Laboratory data

composition	effective paramagnetic moment (experimental) [μB]
HoAl2 (for Ho)	10.7
Cs2NaGdCl6 (for Gd, 2.5 to 30 K)	7.64
Mn5N2 (for Mn)	3.94
UPb3 (Pm-3m, AuCu3 type, for U)	3.2